Experimental results

| compound | formation enthalpy [kJ/mol], experimental |
|---|---|
| MgSO3 (298 K) | -1010 |
| Li2CO3 (298 K) | -1220 |
| WSi2 (tetragonal) | -92 |
| Mn3O4 (spinel) | -1390 |
| K2O2 (298 K) | -495 |
| NiF2 (TiO2 type) | -651 |
| As2O3 (cubic (arsenolite), 298 K) | -657 |
| KAlSi3O8 (orthoclase, 298 K) | -3970 |